formula, source, formation enthalpy [kJ/mol]
"PbO2 (plattnerite, 298.15 K)", lab-measured, -277.4
Pb(NO3)2(NH3)1, lab-measured, -544.38
"WB (tetragonal, 298 K)", lab-measured, -66.1
"PbSO4 (orthorhombic, 298 K)", lab-measured, -919.73
"Al2SiO5 (kyanite, 298.15 K)", lab-measured, -2581.1
"Sb2S3 (amorphous, orange form, 298 K)", lab-measured, -147.3
"OsO4 (white, 298 K)", lab-measured, -383.7
"NH4Cl (solid, 298.15 K)", lab-measured, -314.5
"LiOH (SnO type, 298 K)", lab-measured, -487.6
CrO3, lab-measured, -586.1
TiH2 (298 K), lab-measured, -140
"Al18B4O33 (orthorhombic, 298 K)", lab-measured, -17728
Cs3AsO4 (298.15 K), lab-measured, -1668.5
CuCl2(H2O)2, lab-measured, -820
Na2Se (298.15 K), lab-measured, -337.7
Gd2O3, lab-measured, -1839
FeO (298 K), lab-measured, -269.9
"Cr2O3 (rhombohedral, 298 K)", lab-measured, -1130.4
BrF2TaF6, lab-measured, -2251
ZnCl2 (ZnCl2 type), lab-measured, -415
"P (α, white, relative to red phosphorus V)", lab-measured, 17.45
Ag2N2O2, lab-measured, 85.81
ZnSO4 (298 K), lab-measured, -981.8
SrO, lab-measured, -589